Values from experiment

LiI (rock-salt) by measurement -> unit cell a = 6.01 Å
Nb4N3 (γ, tetragonal distorted B1, N-rich boundary, nominal formula) by measurement -> unit cell a = 4.39 Å, c = 4.33 Å